As measured, Be (heat of sublimation, 0 K) is found to have a cohesive energy of 78 kcal/mol.